{"formula": "Gd2Fe14B (16k2 site, for Fe, 298 K)", "source": "measured", "quadrupole splitting [mm/s]": 0.1}
{"formula": "FeTi (amorphous, film, approximate; average composition Fe50Ti50, sputtered multilayer with repeat length below 2 nm, for Fe)", "source": "measured", "quadrupole splitting [mm/s]": 0.71}
{"formula": "Fe1.50Cr0.50O3 (α (haematite), sextet, printed negative, for Fe, 300 K)", "source": "measured", "quadrupole splitting [mm/s]": 0.21}
{"formula": "Y2Fe14B (16k2 site, for Fe, 298 K)", "source": "measured", "quadrupole splitting [mm/s]": 0.11}
{"formula": "FeCO3 (R-3c, siderite, for Fe, 298 K)", "source": "measured", "quadrupole splitting [mm/s]": 1.78}
{"formula": "SrFe9Cr3O19 (4f1 site, paramagnetic, for Fe, 800 K)", "source": "measured", "quadrupole splitting [mm/s]": 0.4}
{"formula": "Cr2Te3O9 (for Te, 80 K)", "source": "measured", "quadrupole splitting [mm/s]": 6.25}
{"formula": "FeSO4(H2O)4 (rozenite, octahedral Fe2+ site, for Fe, 298 K)", "source": "measured", "quadrupole splitting [mm/s]": 3.33}
{"formula": "Fe4(Fe(CN)6)3 (Prussian blue, high-spin Fe3+ site, for Fe, 77 K)", "source": "measured", "quadrupole splitting [mm/s]": 0.57}
{"formula": "Fe1.33Nb2.67Se10 (site B doublet, octahedral chain, for Fe, 190 K)", "source": "measured", "quadrupole splitting [mm/s]": 0.25}
{"formula": "Dy2Fe23B3 (24d site, magnetically split, sample listed as amorphous, for Fe, 298 K)", "source": "measured", "quadrupole splitting [mm/s]": 0.091}
{"formula": "Y0.84Sr2.16Cu2.77Fe0.01(SO4)0.22O6.12 (Pmmm, species D', 13% of spectral area, for Fe, 298 K)", "source": "measured", "quadrupole splitting [mm/s]": 1.33}
{"formula": "FeOOH (feroxyhyte, for Fe, 4.2 K)", "source": "measured", "quadrupole splitting [mm/s]": 0.12}
{"formula": "Fe3B7O13Br (powder, boracite, site B, for Fe, 4.2 K)", "source": "measured", "quadrupole splitting [mm/s]": 3.105}
{"formula": "KFe2(PO4)2(OH)(H2O)2 (leucophosphite, Fe3+, Fe(2) site, for Fe, 298 K)", "source": "measured", "quadrupole splitting [mm/s]": 0.55}
{"formula": "FeS2 (Pa-3, pyrite, natural pyrite in claystone, for Fe)", "source": "measured", "quadrupole splitting [mm/s]": 0.63}